Laboratory data

By experiment, one obtains for NaF a density of 2.77 g/cm³.
Measurements on Ag8SbTe2S3 (benleonardite, calculated from X-ray cell) yield a density of 7.76 g/cm³.
By experiment, one obtains for Si3N4 (amorphous, film, PECVD, 303 K) a density of 3.1 g/cm³.
By experiment, one obtains for Ag3SbS3 (pyrargyrite, printed as specific gravity) a density of 5.85 g/cm³.
By experiment, one obtains for UPb3 (Pm-3m, powder, L12, X-ray density) a density of 12.93 g/cm³.
By experiment, one obtains for Zn3(AsO4)2(H2O)8 (C2/m, köttigite, calculated from X-ray cell) a density of 3.24 g/cm³.
Measurements on (NH4)2SO3(H2O) (P21/c) yield a density of 1.428 g/cm³.
Measurements on CaCrO4(H2O)2 (298 K) yield a density of 2.5 g/cm³.
Measurements on Sr (α (fcc)) yield a density of 2.6 g/cm³.
Measurements on CaMg(CO3)2 (R-3, dolomite, approximate, 298 K) yield a density of 2.84 g/cm³.
By experiment, one obtains for LiMn2O4 (Fd-3m, spinel, theoretical (crystallographic) density) a density of 4.2 g/cm³.
By experiment, one obtains for Fe (polycrystal, electrolytic iron powder, about 99% pure, cold-rolled strip annealed at 700 C) a density of 7.86 g/cm³.